Pt (at 257 nm, electrolytic) by measurement -> extinction coefficient 1.93
Ni (at 1000 nm) by measurement -> extinction coefficient 5.1
Ag (at 600 nm, bulk metal) by measurement -> extinction coefficient 3.75
V (at 632.8 nm) by measurement -> extinction coefficient 3.56
GaAs (film, at 546.1 nm, (111) homoepitaxial film, 2 um, on GaAs) by measurement -> extinction coefficient 0.461
SiO2 (amorphous, film, at 193 nm, ion beam sputtered) by measurement -> extinction coefficient 0.001
Ag (film, at 370 nm, thin film deposited in vacuum) by measurement -> extinction coefficient 1.7
Al (at 2480 nm) by measurement -> extinction coefficient 25.581
Au (at 248 nm) by measurement -> extinction coefficient 1.636
Ti (at 633 nm) by measurement -> extinction coefficient 2.9248
Se (amorphous, film, at 240 nm) by measurement -> extinction coefficient 1.131
Al (at 400 nm, 298 K) by measurement -> extinction coefficient 4.86
Al2O3 (at 330000 nm, sapphire, in the basal plane) by measurement -> extinction coefficient 0.0016
Cr2O3 (film, at 488 nm) by measurement -> extinction coefficient 0.0225
Rh (at 546 nm) by measurement -> extinction coefficient 4.63
LiNbO3 (at 1e+06 nm, along c) by measurement -> extinction coefficient 0.0016
InAs (at 195.3 nm) by measurement -> extinction coefficient 2.12
Al2O3 (R-3c, at 10000 nm, corundum, in the basal plane, 298 K) by measurement -> extinction coefficient 0.053
Th (at 488 nm) by measurement -> extinction coefficient 3.52
HfO2 (film, at 250 nm) by measurement -> extinction coefficient 0.002
Ga (at 436 nm, solid, melted between cover glasses and recrystallised) by measurement -> extinction coefficient 3.94
TiO2 (film, at 640 nm, 280 nm thick, substrate at 175 C) by measurement -> extinction coefficient 0.003
Fe (at 1060 nm, 298 K) by measurement -> extinction coefficient 4.44
Au (yellow light) by measurement -> extinction coefficient 2.82
ZnSe (at 60 nm) by measurement -> extinction coefficient 0.15
SiO2 (amorphous, at 3e+07 nm, fused quartz) by measurement -> extinction coefficient 0.00017
Ta2O5 (amorphous, film, at 600 nm) by measurement -> extinction coefficient 0.001
InAs (at 696.5 nm) by measurement -> extinction coefficient 0.523
Cu (at 500 nm) by measurement -> extinction coefficient 2.341
Pd (film, at 292 nm) by measurement -> extinction coefficient 2.229
CrSi2 (film, at 400 nm, polycrystalline film) by measurement -> extinction coefficient 2.305
Na (at 589.3 nm) by measurement -> extinction coefficient 2.61